Measurements on Ag (fcc, heat of sublimation) yield a cohesive energy of 2.84 eV per atom.

Measurements on Y yield a cohesive energy of 4.387 eV per atom.

By experiment, one obtains for Fe (at 0 K) a cohesive energy of 4.29 eV per atom.

By experiment, one obtains for I (standard enthalpy of atomization, 298 K) a cohesive energy of 1.11 eV per atom.